Pd (polycrystal, 273 to 373 K) | experimental | linear thermal expansion coefficient 12 10⁻⁶/K
Mo (Im-3m, bcc, 298 to 1273 K) | experimental | linear thermal expansion coefficient 5.8 10⁻⁶/K
Y3Al5O12 (Ia-3d, garnet, doped with 1 at.% Nd) | experimental | linear thermal expansion coefficient 8.2 10⁻⁶/K
Mg (P63/mmc, polycrystal, hcp, 73 K) | experimental | linear thermal expansion coefficient 11 10⁻⁶/K